Experimental results

compound, source, Néel temperature [K]
Dy (onset of paramagnetic regime; ferromagnetic at lower temperature), experimental, 180
FeOOH (β), experimental, 295
TlBa2YCu2O7 (1212 structure), experimental, 350
Ca1.7Bi0.3MnO4, experimental, 104